Laboratory data

composition, source, thermal conductivity [W/(m K)]
Cu0.7Zn0.3 (300 K), measured, 120
"B (polycrystal, 200 K)", measured, 52.5
"Y2O3 (ceramic, colourless, 99% pure, oxidising atmosphere, 0.5-4% porosity, 1773 K)", measured, 2.1
Pd (373 K), measured, 76